Reported measurements

In the laboratory, LiNbO3 (at 589 nm, trigonal, along c) shows a refractive index of 2.21.
According to lab measurements, K2S2O6 (at 589 nm, along c) has a refractive index of 1.5153.
In the laboratory, KAlSi3O8 (P-1, at 589 nm, microcline, least principal value) shows a refractive index of 1.522.
In the laboratory, Na5Al3F14 (film, chiolite, evaporated film, representative value) shows a refractive index of 1.35.
According to lab measurements, Au (film, at 450 nm, thin film deposited in vacuum) has a refractive index of 1.4.
According to lab measurements, GaP (visible) has a refractive index of 3.31.
According to lab measurements, KNbO3 (at 632.8 nm, orthorhombic, along b, 298 K) has a refractive index of 2.3291.
In the laboratory, HCrO2 (at 589 nm, least principal value) shows a refractive index of 1.975.
According to lab measurements, AgFe3(SO4)2(OH)6 (at 589 nm, argentojarosite, in the basal plane) has a refractive index of 1.882.
According to lab measurements, Sr0.6Ba0.4Nb2O6 (tetragonal tungsten bronze, in the basal plane) has a refractive index of 2.31.
In the laboratory, (NH4)3H(SO4)2 (at 589 nm, letovicite, artificial, least principal value) shows a refractive index of 1.499.
In the laboratory, SiO2 (cristobalite, single average value) shows a refractive index of 1.49.
In the laboratory, NaNO3 (at 589 nm, rhombohedral, along c) shows a refractive index of 1.334.
According to lab measurements, Mg1.34Fe0.66SiO4 (at 589 nm, olivine, natural meteoritic olivine, about 33 mol% Fe2SiO4, greatest principal value) has a refractive index of 1.733.
In the laboratory, CaSiO3 (P-1, at 589 nm, wollastonite-1A, pure compound, middle principal value) shows a refractive index of 1.63.
According to lab measurements, Na2SO4 (at 589 nm, IV, greatest principal value) has a refractive index of 1.48.
In the laboratory, LiAlSi4O10 (at 589 nm, petalite, monoclinic, least principal value) shows a refractive index of 1.504.
According to lab measurements, KNbO3 (at 1064.2 nm, point group mm2, greatest principal value) has a refractive index of 2.2574.
According to lab measurements, SnO2 (P42/mnm, cassiterite, red light, along c) has a refractive index of 2.0799.
According to lab measurements, (NH4)2Mg(SO4)2(H2O)6 (at 486 nm, middle principal value) has a refractive index of 1.4787.
According to lab measurements, FePO4 (at 589 nm, greatest principal value) has a refractive index of 1.77.
In the laboratory, SrMoO4 (I41/a, approximate, Pr-doped laser crystal, along c) shows a refractive index of 1.88.
According to lab measurements, Ba2NaNb5O15 (at 630 nm, along c, 298 K) has a refractive index of 2.22.
In the laboratory, Si (film, at 600 nm, polycrystalline silicon) shows a refractive index of 4.1.
According to lab measurements, KAlSi3O8 (P-1, at 589 nm, microcline, middle principal value) has a refractive index of 1.518.
In the laboratory, Pb5(VO4)3Cl (at 589 nm, vanadinite, least principal value) shows a refractive index of 2.35.
According to lab measurements, (NH4)3RhCl6(H2O) (at 589 nm, greatest principal value) has a refractive index of 1.756.
According to lab measurements, RbIn(SO4)2(H2O)3 (at 589 nm, middle principal value) has a refractive index of 1.543.
In the laboratory, K2PtCl4 (at 589 nm, in the basal plane) shows a refractive index of 1.683.
In the laboratory, ZrSiO4 (I41/amd, at 589 nm, zircon, in the basal plane) shows a refractive index of 1.96.
According to lab measurements, Ge (at 3420 nm) has a refractive index of 4.033.
In the laboratory, K2S2O6 (in the basal plane) shows a refractive index of 1.456.